Measurements on Si (intrinsic doping, inert ambient, for B, 1123 to 1223 K) yield a diffusion prefactor D0 of 11.5 cm²/s.
By experiment, one obtains for Ag0.935Cd0.065 (for Cd, 773 to 1173 K) a diffusion prefactor D0 of 0.33 cm²/s.
Measurements on Fe (Im-3m, α, bcc, paramagnetic range, for Mn) yield a diffusion prefactor D0 of 0.35 cm²/s.
Measurements on SnZn2O4 (for Zn) yield a diffusion prefactor D0 of 37 cm²/s.
Measurements on TiC (for W, 2403 to 2573 K) yield a diffusion prefactor D0 of 7.7 cm²/s.
Measurements on Nb (for N, 323 to 2273 K) yield a diffusion prefactor D0 of 0.098 cm²/s.
By experiment, one obtains for Al (for Co, 695 to 927 K) a diffusion prefactor D0 of 464 cm²/s.
By experiment, one obtains for Fe (Im-3m, polycrystal, α, for Co, 1098 to 1163 K) a diffusion prefactor D0 of 9.5 cm²/s.